Laboratory data

composition	ordered moment (experimental) [μB]
Mn3GaC (Pm-3m, cubic perovskite type, antiferromagnetic state, for Mn, 4.2 K)	1.8
UPd2Al3 (low temperature, approximate, for U)	0.85
Cr2Te3 (for Cr)	2.1
ErRh4B4 (tetragonal, long-range ordered component, for Er)	5.6
FeAs (Pnma, for Fe, 4.2 K)	0.5
GdB4 (P4/mbm, low temperature, 11B-enriched, for Gd)	7.14
MnPt (P4/mmm, tetragonal, for Mn, 290 K)	4.3
NiS (P63/mmc, NiAs type, for Ni, 4.2 K)	1.66
ZnV2O4 (for V)	0.8
Fe2.25Mn0.75Si ((A,C) site, average, for Fe)	0.4
Mn2Sb (P4/nmm, Cu2Sb type, Mn II site, for Mn)	3.87
TbNi4B (6i site, approximate, for Ni, 1.6 K)	0.2